Experiments find that Tm2Co3Ga9 (Y2Co3Ga9 type) has a unit cell of a = 12.688 Å, b = 7.326 Å, c = 9.359 Å.
Experiment gives Ca2La2CuTi3O12 (B-site layer-ordered quadruple perovskite) a unit cell of a = 3.873 Å, c = 15.687 Å.